Laboratory data

Experiments find that B0.91H0.09 (9 at% H, ellipsometry, 300 K) has an optical gap of 1.1 eV.

Experiment gives WSe2 (monolayer, A-exciton energy) an optical gap of 1.65 eV.

Experiments find that Zn0.57Mg0.43O (P63mc, film, wurtzite, absorption edge, exciton binding energy not added, optical transmittance, 298 K) has an optical gap of 4.39 eV.

Experiment gives CuGaSe2 (film, Cu-poor, Cu:Ga:Se = 21.6:26.7:51.7, co-evaporated) an optical gap of 1.69 eV.

Experiment gives GaAs (amorphous, film, flash evaporated, annealed and stabilised, reflectance and transmission, 298 K) an optical gap of 1.15 eV.

Experiments find that RbF (band gap or two-photon absorption threshold) has an optical gap of 10.4 eV.

Experiments find that ZnO (film, doped with 1 at.% Al, sputtered at 150 C, optical absorption) has an optical gap of 3.36 eV.

Experiments find that ZnO (film, undoped) has an optical gap of 3.32 eV.

Experiment gives CuInSe2 (film, direct, polycrystalline flash-evaporated film) an optical gap of 1.02 eV.

Experiment gives Sn2S3Cl2 (reflection spectra) an optical gap of 2.7 eV.

Experiments find that Sm2Ti2O5S2 has an optical gap of 1.9 eV.

Experiments find that WO3 (bulk) has an optical gap of 2.62 eV.

Experiment gives SnO2 (P42/mnm, film, 4.6e+20 carriers per cm³, rutile, doped, Moss-Burstein shifted) an optical gap of 4.63 eV.

Experiment gives ZnO (P63mc, film, wurtzite, direct, doped 1 at.% Ta, sputtered at 500 C, optical absorption) an optical gap of 3.31 eV.

Experiments find that TiO2 (I41/amd, film, anatase, indirect, MOCVD film on Pt, photocurrent spectroscopy) has an optical gap of 3.2 eV.

Experiment gives Cd4P2Cl3 (UV-visible absorption) an optical gap of 2.21 eV.